composition, source, heat capacity [J/(mol K)]
"Au (fcc, 298 K)", experimental, 25.4
Zn (single value tabulated for 0-400 C), experimental, 24.8
Cu (300 K), experimental, 24.8
"C (Fd-3m, diamond, 298 K)", experimental, 6.115
"ZnCO3 (R-3c, smithsonite, 298 K)", experimental, 80.17
"Y (P63/mmc, hcp)", experimental, 25.1
SrZrO3 (300 K), experimental, 100
"Pr (α, 298 K)", experimental, 27.45